Q: What density has been measured for Cu0.9426Mn0.0574 (290 K)?
A: 8.8 g/cm³.

Task: give the experimental result for TbB2 (AlB2 type, calculated from lattice constants).
Answer: density 8.3 g/cm³

Task: give the experimental result for Ag0.82La3GeS7 (hexagonal, calculated from X-ray cell).
Answer: density 4.9 g/cm³

Q: What density has been measured for PbS (galena, from specific gravity)?
A: 7.5 g/cm³.

Q: What density has been measured for ReO2 (Pbcn, orthorhombic, high-temperature form)?
A: 11 g/cm³.

Q: What density has been measured for NaVO3 (α, monoclinic, directly measured)?
A: 2.9 g/cm³.

Q: What density has been measured for MgB6O10(H2O)5 (aksaite)?
A: 2 g/cm³.

Task: give the experimental result for FeTiO3 (ilmenite, 298 K).
Answer: density 4.8 g/cm³